NaCo(H2O)2(BP2O8)(H2O) (hexagonal) | measured | unit cell a = 9.455 Å
Pt3Th7 (P63mc, Fe3Th7 type) | measured | unit cell a = 10.126 Å, c = 6.346 Å
Co0.8Ni1.2VO4 (Fd-3m, spinel) | measured | unit cell a = 8.359 Å
Cs2KVF6 (Fm-3m, powder, elpasolite) | measured | unit cell a = 9.047 Å